ZnTe (acceptor on Zn site, approximate, for Cu) by measurement -> defect level above the valence band 0.15 eV
InSb (F-43m, acceptor, for Zn) by measurement -> defect level above the valence band 0.0099 eV
Si (donor, for boron interstitial-boron substitutional complex (BiBs)) by measurement -> defect level above the valence band 0.29 eV
Si (donor 0/+, interstitial, for Fe) by measurement -> defect level above the valence band 0.385 eV
Si (double acceptor, singly charged level, for Cd) by measurement -> defect level above the valence band 0.55 eV
GaAs (for As vacancy-As interstitial pair) by measurement -> defect level above the valence band 0.06 eV
GaAs (extrapolated to 0 K, for Cr, 0 K) by measurement -> defect level above the valence band 0.79 eV
Ge (acceptor, for Pt) by measurement -> defect level above the valence band 0.54 eV
GaAs (acceptor, deep, one of two levels listed, for Cu) by measurement -> defect level above the valence band 0.47 eV
GaP (acceptor, for Cd, 300 K) by measurement -> defect level above the valence band 0.084 eV
GaAs (acceptor (-/0), substitutional on cation site, for Fe) by measurement -> defect level above the valence band 0.49 eV
Ge (double acceptor, second level, for Hg) by measurement -> defect level above the valence band 0.23 eV